Reported measurements

## Pd11As2Te2 (Fd-3m, at 589 nm, törnroosite, natural mineral, minor Sn, Sb, Pt)
Measured results
reflectance: 54.1 %

## MoS2 (at 400 nm, molybdenite, R2, higher of two polarisations)
Measured results
reflectance: 55 %

## CuAsS (Pna21, at 640 nm, lautite, R2, higher polarised reflectance)
Measured results
reflectance: 31.5 %

## Sb2S3 (at 400 nm, stibnite, cleavage surface)
Measured results
reflectance: 52 %

## Ta (at 500 nm)
Measured results
reflectance: 45 %

## AgBiS2 (at 400 nm, matildite, R2, higher reflectance in polished section)
Measured results
reflectance: 47.2 %

## SnS (Pnma, at 640 nm, herzenbergite, R2, higher of two polarisations)
Measured results
reflectance: 45 %

## Se (at 8000 nm, crystalline)
Measured results
reflectance: 29 %

## Cd (at 6750 nm, cast)
Measured results
reflectance: 97 %

## AgBiS2 (at 700 nm, matildite, R1, lower reflectance in polished section)
Measured results
reflectance: 39.3 %

## Rh (film, at 10000 nm, freshly evaporated)
Measured results
reflectance: 97.6 %

## Rh (at 600 nm, polished surface, 293 K)
Measured results
reflectance: 79 %

## AuSb2 (at 546 nm, aurostibnite)
Measured results
reflectance: 61 %

## Cu3As (I-43d, at 540 nm, domeykite)
Measured results
reflectance: 51.9 %

## Bi3Te2S (P-3m1, at 640 nm, sulphotsumoite, R2, higher of two polarised values)
Measured results
reflectance: 58 %

## Cu2S (at 640 nm, chalcocite (monoclinic, pseudo-orthorhombic))
Measured results
reflectance: 28.4 %

## SiC (at 2000 nm, polished surface)
Measured results
reflectance: 20 %

## Pb5Sb4S11 (boulangerite, white light, natural mineral, mean value)
Measured results
reflectance: 40.6 %

## Fe2O3 (at 589.3 nm, strongly anisotropic, lower of two values)
Measured results
reflectance: 24 %

## Rh (film, at 2000 nm, normal incidence, mirror coating)
Measured results
reflectance: 91.4 %

## InSb (at 413.3 nm, calculated from measured n and k)
Measured results
reflectance: 41.6 %

## Al0.804Ga0.196As (at 590.4 nm, pseudo-optical function, no surface overlayer correction)
Measured results
reflectance: 28.9 %

## U(MoO4)2 (at 589 nm, sedovite)
Measured results
reflectance: 11.8 %

## PbS (Fm-3m, at 589 nm, galena, polished mineral surface, in air)
Measured results
reflectance: 42 %

## MnO(OH) (at 540 nm, manganite, minimum)
Measured results
reflectance: 17 %

## CuFeS2 (I-42d, at 650 nm, chalcopyrite)
Measured results
reflectance: 45.8 %

## Cu2SnS3 (at 700 nm, mohite)
Measured results
reflectance: 26.4 %

## Pt (at 700 nm)
Measured results
reflectance: 69 %

## Cu3AsS4 (Pmn21, enargite, red light, greatest principal value)
Measured results
reflectance: 24.66 %

## Hg2Cl2 (at 94000 nm, residual-ray band)
Measured results
reflectance: 56.5 %

## KCl (at 52000 nm, sylvite, residual-ray band)
Measured results
reflectance: 39.9 %

## In(OH)3 (at 589 nm, dzhalindite)
Measured results
reflectance: 8.2 %